Laboratory data

| composition | activation energy of diffusion [eV], lab-measured |
|---|---|
| Mo (Im-3m, bcc, for Mo) | 4.5 |
| Ag (for Sb) | 1.7 |
| Rb (for Rb) | 0.41 |
| Cu (for Cd, 998 to 1223 K) | 2 |
| GaAs (low concentration limit, for Mg) | 2.7 |
| H3OUO2PO4(H2O)3 (for H) | 0.27 |
| Cu (for H) | 0.43 |
| Nb2O5 (α, at 1 atm O2, for O, 1123 to 1473 K) | 2.1 |
| Ti (Im-3m, β (bcc), low-temperature part of strongly curved Arrhenius plot, for Ti, 1273 K) | 1.4 |
| Si (intrinsic, inert-ambient term, for P) | 3.6 |
| SiO2 (amorphous, for D) | 0.39 |
| Si (intrinsic, tracer self-diffusion, for Si, 1320 to 1660 K) | 5 |
| Ni33.3Zr66.7 (amorphous, for Au) | 2 |
| AgBr (for Ag) | 0.82 |
| Ge (low dopant concentration, for Tl) | 3.4 |
| Ni (self-diffusion, for Ni) | 2.9 |
| Ni3Sn2 (P63/mmc, B8_2, for Sn, in the basal plane) | 3.1 |
| Li3NiMnCoO6 (ceramic, for Li, 383 to 623 K) | 0.85 |
| Ni (Fm-3m, fcc, self-diffusion, for Ni, 973 to 1373 K) | 2.9 |
| NaCl (vacancy-pair contribution, for Cl, 793 to 1018 K) | 2.5 |
| Si (for O) | 2.4 |
| Ge (interstitial solute, for He) | 0.61 |
| Cu (for H, 673 to 923 K) | 0.42 |
| Fe (Fm-3m, γ, for W) | 2.7 |
| Au (for Al) | 1.4 |
| Si (interstitial Au, dislocated crystals, for Au, 973 to 1373 K) | 0.39 |
| Si (for Bi) | 3.7 |
| SiO2 (amorphous, for Na, 453 to 673 K) | 1.5 |
| SiO2 (quartz, for Ti, along c) | 2.8 |
| Fe (for H) | 0.076 |
| Si (for O) | 2.5 |
| Al2O3 (for O) | 6.6 |